Reported measurements

compound, source, linear thermal expansion coefficient [10⁻⁶/K]
Al (273 to 373 K), measured, 22
"Mo (bcc, 293 to 1273 K)", measured, 5.8